- LiAlSi2O6 (at 589 nm, uniaxial form, along c): refractive index (experimental) 1.524
- NH4H2PO4 (at 500 nm, relative to vacuum, in the basal plane, 298 K): refractive index (experimental) 1.5303